Reported measurements

## NbFe2 (298 K)
Measured results
formation enthalpy: -11.1 kcal/mol

## NH4CNS (298 K)
Measured results
formation enthalpy: -17.8 kcal/mol

## CrF3
Measured results
formation enthalpy: -266.1 kcal/mol

## PdTe (298 K)
Measured results
formation enthalpy: -9 kcal/mol

## SrSeO3 (298 K)
Measured results
formation enthalpy: -250.4 kcal/mol

## Cs2MnCl4 (298 K)
Measured results
formation enthalpy: -333.8 kcal/mol

## Mg2Pb
Measured results
formation enthalpy: -12.6 kcal/mol

## HgBr2 (298 K)
Measured results
formation enthalpy: -40.5 kcal/mol

## GeTe (298 K)
Measured results
formation enthalpy: -7.8 kcal/mol

## CoS2 (298 K)
Measured results
formation enthalpy: -33.5 kcal/mol

## Al4C3 (298 K)
Measured results
formation enthalpy: -47 kcal/mol

## LuCl3 (298 K)
Measured results
formation enthalpy: -234.5 kcal/mol